Reported measurements

compound, source, static permittivity
"Ba2Ti9O20 (ceramic, 0.1 wt% MgO added, microwave frequency, sintered at 1300 C)", experimental, 40.67
"HgSe (F-43m, sphalerite)", experimental, 20